Experimental results

In the laboratory, Ba3ZnTa2O9 (ceramic, microwave, long-annealed, small dopant addition) shows a static permittivity of 29. According to lab measurements, Ba3MgTa2O9 (ceramic, microwave, approximate) has a static permittivity of 25. In the laboratory, ZnO (P63mc, wurtzite, constant stress, in the basal plane) shows a static permittivity of 8.5. According to lab measurements, LiH3(SeO3)2 (monoclinic, along b, 298 K) has a static permittivity of 13. In the laboratory, Ba0.42Sr0.58Ti0.7Ga0.15Ta0.15O3 (ceramic, at 2.49 GHz, 88% dense) shows a static permittivity of 237. In the laboratory, KBr (Fm-3m, B1, at 100 Hz to 10 GHz) shows a static permittivity of 4.9. According to lab measurements, CaF2 (Fm-3m, fluorite, 298 K) has a static permittivity of 6.9. In the laboratory, K0.5Na0.5NbO3 (ceramic, at 100 kHz) shows a static permittivity of 420. In the laboratory, MgTiO3 (geikielite) shows a static permittivity of 17. According to lab measurements, LiCl has a static permittivity of 11. According to lab measurements, Ca2B6O11(H2O)5 (along b, 298 K) has a static permittivity of 20. According to lab measurements, BaTi0.92Ga0.08O3 (ceramic, at 4.2 GHz, oxygen deficient) has a static permittivity of 84. In the laboratory, BaTi2O5 (ceramic, at 1 MHz, 293 K) shows a static permittivity of 200. In the laboratory, Al2O3 (ceramic, >99% Al2O3, mean of various manufacturers) shows a static permittivity of 9. In the laboratory, AgCNO (fulminate) shows a static permittivity of 12. According to lab measurements, Zn(NH4)2(SO4)2(H2O)6 (along c) has a static permittivity of 5.3. According to lab measurements, KH2PO4 (unclamped (constant stress), along c, 298 K) has a static permittivity of 21. In the laboratory, SiC (4H) shows a static permittivity of 9. In the laboratory, SiO (film, evaporated, 298 K) shows a static permittivity of 6. In the laboratory, Na0.02Ca0.98Al1.98Si2.02O8 (plagioclase (anorthite), radio frequency) shows a static permittivity of 7.1. According to lab measurements, Pb0.30Ca0.70(Ca0.33Nb0.67)O3 (ceramic, perovskite, microwave frequency, >94% dense) has a static permittivity of 47. In the laboratory, HfO2 (tetragonal) shows a static permittivity of 35. According to lab measurements, K2S5O6(H2O) (at 1.8 MHz, 293 K) has a static permittivity of 7.8. In the laboratory, Na0.5K0.5NbO3 (ceramic, orthorhombic perovskite, approximate value) shows a static permittivity of 225.